Values from experiment

Q: What standard entropy has been measured for Ca(OH)2 (hexagonal, 298 K)?
A: 83.4 J/(mol K).

Q: What standard entropy has been measured for Mn (298 K)?
A: 31.75 J/(mol K).